According to lab measurements, Cr0.27Fe0.73 (polycrystal, for Fe, 1313 to 1673 K) has an activation energy of diffusion of 211 kJ/mol.
According to lab measurements, Ag (lattice diffusion, for Ag) has an activation energy of diffusion of 192.1 kJ/mol.
In the laboratory, Be (for Be, along c, 800 to 1300 K) shows an activation energy of diffusion of 165 kJ/mol.
According to lab measurements, SiO2 (β quartz, H-D exchange with H2O at 2.5 MPa, for H, along c, 973 to 1173 K) has an activation energy of diffusion of 175.7 kJ/mol.
In the laboratory, Cu (polycrystal, for Zn, 1073 to 1313 K) shows an activation energy of diffusion of 188.8 kJ/mol.
According to lab measurements, Ni (for Cu, 1320 to 1620 K) has an activation energy of diffusion of 258 kJ/mol.
According to lab measurements, CoFe (Pm-3m, polycrystal, CsCl, for Co, 928 to 995 K) has an activation energy of diffusion of 556.8 kJ/mol.
In the laboratory, Fe (α, bcc, for Fe, 1081 to 1157 K) shows an activation energy of diffusion of 240 kJ/mol.
According to lab measurements, Zr (Im-3m, polycrystal, β, for Rb, 1153 to 1303 K) has an activation energy of diffusion of 153.7 kJ/mol.
According to lab measurements, Pt (fcc, first term of two-exponential fit, for Pt) has an activation energy of diffusion of 259.7 kJ/mol.
In the laboratory, Mg2SiO4 (forsterite, for Fe) shows an activation energy of diffusion of 162.2 kJ/mol.
According to lab measurements, Cd (for Cd, in the basal plane, 380 to 490 K) has an activation energy of diffusion of 80 kJ/mol.
According to lab measurements, Fe0.6Pd0.4 (polycrystal, for Pd, 1373 to 1523 K) has an activation energy of diffusion of 270.9 kJ/mol.
According to lab measurements, Mo0.2Pd0.8 (chemical interdiffusion, for Mo, 1273 to 1873 K) has an activation energy of diffusion of 218.6 kJ/mol.
According to lab measurements, Fe (Fm-3m, polycrystal, γ, for V, 1210 to 1607 K) has an activation energy of diffusion of 273.5 kJ/mol.
According to lab measurements, Nb0.35U0.65 (polycrystal, for U, 1323 to 1493 K) has an activation energy of diffusion of 222.7 kJ/mol.